Values from experiment

compound & method & heat of fusion [kJ/mol] \\
\hline
SiO2 (β) & experiment & 9.54 \\
Mn & experiment & 12 \\
NaVO3 & experiment & 28.3 \\
I2 & experiment & 15.77 \\
V2O5 & experiment & 65.15 \\
Tl2S & experiment & 23 \\
As2S3 (monoclinic) & experiment & 28.7 \\
As (gray) & experiment & 24.44 \\
ZnO (P63mc, wurtzite, given as heat of crystallization) & experiment & 62 \\
Na2SO4 & experiment & 23.72 \\
KMgCl3 & experiment & 33 \\
TaF5 & experiment & 12.6 \\
Na2CO3 (hexagonal) & experiment & 29.71 \\
UO2 & experiment & 74.2 \\
Mg (P63/mmc, hcp) & experiment & 8.5 \\
B2H6 (P63/mmc) & experiment & 4.47 \\
GaTe & experiment & 35.98 \\
KOH & experiment & 8.619 \\
Sn (I41/amd, β (white)) & experiment & 7.03 \\
Cu2Cd3 & experiment & 48.1 \\
Nd & experiment & 7.2 \\
Ce (δ) & experiment & 5.46 \\
Hg (solid) & experiment & 2.301 \\
Ca2MgSi2O7 & experiment & 123.9 \\